Laboratory data

Q: What density has been measured for SnSe (Pnma, orthorhombic)?
A: 6.174 g/cm³.

Task: give the experimental result for Gd2O3 (Ia-3, cubic D5_3).
Answer: density 7.407 g/cm³